TiO (300 K) | experimental | volume thermal expansion coefficient 22.3 10⁻⁶/K
Bi (273 to 373 K) | experimental | volume thermal expansion coefficient 39.48 10⁻⁶/K
Mg2SiO4 (forsterite, 1673 to 1873 K) | experimental | volume thermal expansion coefficient 43.9 10⁻⁶/K
Mg0.9Fe0.1SiO3 (perovskite, 150 to 373 K) | experimental | volume thermal expansion coefficient 19 10⁻⁶/K
SnO2 (P42/mnm, cassiterite) | experimental | volume thermal expansion coefficient 13.89 10⁻⁶/K
PbTiO3 (tetragonal perovskite, average over tetragonal phase, below Curie point) | experimental | volume thermal expansion coefficient -19.9 10⁻⁶/K
KBr (295 K) | experimental | volume thermal expansion coefficient 116 10⁻⁶/K
CaF2 (Fm-3m, fluorite, 277 K) | experimental | volume thermal expansion coefficient 57.4 10⁻⁶/K
Fe (listed for iron or steel) | experimental | volume thermal expansion coefficient 35 10⁻⁶/K
Co (three times literature linear coefficient) | experimental | volume thermal expansion coefficient 36.9 10⁻⁶/K
NaCl (mean over range, 89 to 194 K) | experimental | volume thermal expansion coefficient 93 10⁻⁶/K
Zn (298 K) | experimental | volume thermal expansion coefficient 90.6 10⁻⁶/K
MgAl2O4 (spinel) | experimental | volume thermal expansion coefficient 27 10⁻⁶/K
Mg2SiO4 (Pnma, forsterite, 1700 K) | experimental | volume thermal expansion coefficient 46.2 10⁻⁶/K
CoO (Fm-3m, rock salt, 298 K) | experimental | volume thermal expansion coefficient 53.6 10⁻⁶/K
CaAl2Si2O8 (anorthite, mean above 298 K, relative to 298 K volume) | experimental | volume thermal expansion coefficient 14.2 10⁻⁶/K
Zn2SiO4 (R-3, willemite, 130 K) | experimental | volume thermal expansion coefficient -4.05 10⁻⁶/K
KMg3(Si3Al)O10F2 (C2/m, fluor-phlogopite, mean, below 400 C) | experimental | volume thermal expansion coefficient 39.1 10⁻⁶/K
BaTiO3 (tetragonal, 293 K) | experimental | volume thermal expansion coefficient 19.5 10⁻⁶/K
Mg2Si2O6 (enstatite, 1073 K) | experimental | volume thermal expansion coefficient 33 10⁻⁶/K
KI (89 to 194 K) | experimental | volume thermal expansion coefficient 116 10⁻⁶/K
ZrW2O8 (cubic, from lattice parameter, 300 K) | experimental | volume thermal expansion coefficient -27.89 10⁻⁶/K
MgAl2O4 (750 K) | experimental | volume thermal expansion coefficient 26.9 10⁻⁶/K
Cu (300 K) | experimental | volume thermal expansion coefficient 50.4 10⁻⁶/K